{"formula": "CaMg(SiO3)2 (at 589 nm, diopside, natural gem material, some Fe replacing Mg, least principal value)", "source": "measured", "refractive index": 1.67}
{"formula": "ZnFe4(SO4)6(OH)2(H2O)20 (P-1, at 589 nm, zincocopiapite, greatest principal value)", "source": "measured", "refractive index": 1.586}
{"formula": "Al2O3 (R-3c, at 589 nm, corundum, mean of the principal indices)", "source": "measured", "refractive index": 1.765}
{"formula": "TlAl(SO4)2(H2O)12 (at 589 nm, alum, 283 to 296 K)", "source": "measured", "refractive index": 1.4975}
{"formula": "SiO2 (quartz, far infrared, 40-1000 um window range)", "source": "measured", "refractive index": 2.1}
{"formula": "Al(UO2)2(VO4)2(OH)(H2O)11 (C2/c, at 589 nm, vanuralite, least principal value)", "source": "measured", "refractive index": 1.65}
{"formula": "HFe(SO4)2(H2O)4 (Pnma, at 589 nm, rhomboclase, greatest principal value)", "source": "measured", "refractive index": 1.638}
{"formula": "BaF2 (at 1064 nm)", "source": "measured", "refractive index": 1.47}
{"formula": "ZnCO3 (at 589 nm, smithsonite, natural mineral, along c)", "source": "measured", "refractive index": 1.621}
{"formula": "ZnS (film, at 550 nm)", "source": "measured", "refractive index": 2.39}
{"formula": "NaK3Cr2O8 (at 589 nm, along c)", "source": "measured", "refractive index": 1.7361}
{"formula": "CeO2 (film, at 550 nm, substrate at 250 C)", "source": "measured", "refractive index": 2.38}
{"formula": "Sr5(PO4)3Cl (at 589 nm, hexagonal, along c)", "source": "measured", "refractive index": 1.664}
{"formula": "Na3AlF6 (film, cryolite, indicative value, depends on deposition)", "source": "measured", "refractive index": 1.35}
{"formula": "InP (at 1060 nm)", "source": "measured", "refractive index": 3.29}
{"formula": "FeOHSO4(H2O)3 (at 589 nm, greatest principal value)", "source": "measured", "refractive index": 1.621}